Laboratory data

Am (Im-3m, γ, bcc) | measured | melting point 1449 K
Ca | measured | melting point 1120 K
MnCl2 | measured | melting point 923.15 K
HBr (solid) | measured | melting point 184.3 K
CdGeAs2 (I-42d, chalcopyrite) | measured | melting point 943 K
Ar (Fm-3m, fcc) | measured | melting point 83.75 K
Li (cubic) | measured | melting point 453.7 K
SiI4 (cubic) | measured | melting point 394 K
AgGaSe2 | measured | melting point 1129 K
RhSb3 (Im-3, skutterudite) | measured | melting point 1170 K
Nb2C | measured | melting point 3360 K
Al6Si2O13 (approximate) | measured | melting point 2100 K
Te (film, polycrystalline film) | measured | melting point 723 K
Be3N2 | measured | melting point 2513 K
Sr (Im-3m, bcc) | measured | melting point 1043 K
Ar (solid) | measured | melting point 83.3 K
Cs2MoO4 (hexagonal) | measured | melting point 1230 K
Fe2Zr (Fd-3m, MgCu2 type, congruent) | measured | melting point 1918 K
FeSi2 | measured | melting point 1485 K
Np | measured | melting point 918 K
S (α-S7) | measured | melting point 311.5 K
Bi2Te (incongruent) | measured | melting point 713 K
Ba8Ga16Ge30 (Pm-3n, type-I clathrate) | measured | melting point 1230 K
Hg2Cl2 (above the listed boiling point of 656.15 K) | measured | melting point 798.15 K